Laboratory data

K4P2O7(H2O)3 | measured | monoclinic angle β 108.1 °
MoCl3 (monoclinic layered polymorph) | measured | monoclinic angle β 124 °
V2O5(H2O)3 (navajoite) | measured | monoclinic angle β 97 °
In12Sn5S23 (monoclinic) | measured | monoclinic angle β 122 °